Values from experiment

## Ba0.3Sr0.7Ti0.5Ga0.25Ta0.25O3 (ceramic, at 4.68 GHz)
Experimental results
static permittivity: 80

## Pb0.93La0.07(Zr0.65Ti0.35)0.9825O3 (ceramic)
Experimental results
static permittivity: 1900